Measured properties

As measured, Pb2TeO5 (monoclinic) is found to have a monoclinic angle β of 124 °.
Na2Cr2O7(H2O)2 (monoclinic) was studied experimentally, and its monoclinic angle β equals 95 °.
CuBi2(VO4)O2 (namibite) was studied experimentally, and its monoclinic angle β equals 110 °.
As measured, BaSb2Se4 (P2_1/n setting) is found to have a monoclinic angle β of 91 °.
Cu11In9 (CuAl type) was studied experimentally, and its monoclinic angle β equals 54 °.
NaBSi2O5(OH)2 (searlesite) was studied experimentally, and its monoclinic angle β equals 94 °.
As measured, KAlSi3O8 (orthoclase, monoclinic) is found to have a monoclinic angle β of 116 °.
As measured, RbFeGe3O8 (feldspar, disordered T-site cations) is found to have a monoclinic angle β of 117 °.
As measured, (UO2)(HSeO3)2(H2O) (A2/a setting) is found to have a monoclinic angle β of 82 °.
As measured, SrFeF5 (SrFeF5 type) is found to have a monoclinic angle β of 95 °.
LaCuO2.67 (powder, monoclinic) was studied experimentally, and its monoclinic angle β equals 90 °.
Ti3O5 (β (monoclinic), 298 K) was studied experimentally, and its monoclinic angle β equals 91 °.